Researchers measured LaI3 and found that its cohesive energy is 3.67 eV per atom.